Laboratory data

By experiment, one obtains for CdS (chemically prepared surface, with Cu, 298 K) a Schottky barrier for electrons of 0.41 eV.
Measurements on GaAs ((100) face, n-type, contact grown at 350 C, annealed at about 580 C, approximate, with Sc0.32Er0.68As) yield a Schottky barrier for electrons of 1.03 eV.